{"formula": "Pb (approximate value, 294 K)", "source": "experimental", "thermal conductivity [W/(m K)]": 34.6}